{"formula": "MoSe2 (indirect, bulk)", "source": "lab-measured", "band gap [eV]": 1.09}
{"formula": "Ga0.51In0.49P (298 K)", "source": "lab-measured", "band gap [eV]": 1.9}